Task: give the experimental result for Sn (white, 77 K).
Answer: elastic constant C33 100.4 GPa

Q: What elastic constant C33 has been measured for Si3N4 (P63/m, β)?
A: 600 GPa.

Q: What elastic constant C33 has been measured for SiO2 (β quartz, 873 K)?
A: 107 GPa.

Task: give the experimental result for Mg2SiO4 (forsterite, 298 K).
Answer: elastic constant C33 235.3 GPa

Q: What elastic constant C33 has been measured for Re (P63/mmc, hcp, adiabatic, 298 K)?
A: 682.82 GPa.

Task: give the experimental result for Mg2SiO4 (forsterite (olivine)).
Answer: elastic constant C33 236.3 GPa

Q: What elastic constant C33 has been measured for Al2O3 (R-3c, corundum, 298 K)?
A: 501 GPa.

Task: give the experimental result for AlN (P63mc, film, wurtzite, epitaxial film).
Answer: elastic constant C33 394 GPa

Q: What elastic constant C33 has been measured for Ti (hexagonal, adiabatic, 298 K)?
A: 180.7 GPa.

Task: give the experimental result for NH4H2PO4.
Answer: elastic constant C33 33.8 GPa

Q: What elastic constant C33 has been measured for Cd (adiabatic, 298 K)?
A: 51.2 GPa.